Values from experiment

Fe3O4 (against Fe metal; A site, Fe(III), for Fe, 298 K) by measurement -> isomer shift 0.26 mm/s
SmF2 (149Sm, against SmF3, for Sm) by measurement -> isomer shift -0.9 mm/s
FeCr2S4 (Fd-3m, spinel, relative to stainless steel; source at 25 °C, for Fe, 298 K) by measurement -> isomer shift 0.72 mm/s
Fe2O3 (hematite, relative to alpha-Fe; hematite component in soil, 2Cg horizon min, for Fe, 298 K) by measurement -> isomer shift 0.37 mm/s
Gd3Fe5O12 (Ia-3d, powder, garnet, 16(a) site, relative to alpha-Fe at room temperature, for Fe, 298 K) by measurement -> isomer shift 0.38 mm/s
MgFeSiO4 (Pnma, powder, olivine, Fe2+ at M1, against alpha-Fe at room temperature, annealed at 650 C, for Fe, 573 K) by measurement -> isomer shift 0.93 mm/s
Co(NH3)6SbCl6 (relative to SnO2 (or CaSnO3) source, source also at 80 K, for Sb, 80 K) by measurement -> isomer shift -19.7 mm/s
La0.8Sr0.2Fe0.05Co0.95O3 (perovskite, against α-Fe at room temperature; oxygen-deficient O3-d, for Fe, 290 K) by measurement -> isomer shift 0.32 mm/s
FeN0.105 (Fm-3m, austenite, vs alpha-Fe at room temperature; Fe with N only in second shell (ordered-model fit), for Fe) by measurement -> isomer shift 0.05 mm/s
KAuBr4(H2O)2 (relative to 197Au in Pt source at 4.2 K, for Au, 4.2 K) by measurement -> isomer shift 0.67 mm/s
Fe3O4 (Fd-3m, magnetite, relative to Fe, tetrahedral A site, for Fe, 296 K) by measurement -> isomer shift 0.266 mm/s
Pd2MnSb0.9Sn0.1 (relative to InSb at 100 K, for Sb, 100 K) by measurement -> isomer shift 1.2 mm/s